Y (average of experimental values, 298 K) | experimental | shear modulus 26.18 GPa
MgO | experimental | shear modulus 130 GPa
Mg (minimum over crystal directions) | experimental | shear modulus 16.5 GPa
Al (cast) | experimental | shear modulus 25.3 GPa
UO2 (isotropic average from single-crystal elastic constants, 298 K) | experimental | shear modulus 87.6 GPa
SnO2 (P42/mnm, rutile, Hill average from single-crystal constants, 298 K) | experimental | shear modulus 101.67 GPa
NdPO4 (monazite) | experimental | shear modulus 61 GPa
SnO2 (P42/mnm, cassiterite (rutile structure), isotropic average, 298 K) | experimental | shear modulus 101.8 GPa
MgO (computed from measured single-crystal elastic constants, along [111], 298 K) | experimental | shear modulus 113.8 GPa
ZnO (P63mc, wurtzite) | experimental | shear modulus 45 GPa
Mg2Ca (P63/mmc, Voigt average from measured stiffnesses) | experimental | shear modulus 21.3 GPa
W (0 K) | experimental | shear modulus 154 GPa
Zn (hcp) | experimental | shear modulus 42 GPa
Ca5Al2Sb6 | experimental | shear modulus 24.8 GPa
Cu (polycrystal, 99.9% purity) | experimental | shear modulus 46 GPa
TiN (cubic) | experimental | shear modulus 160 GPa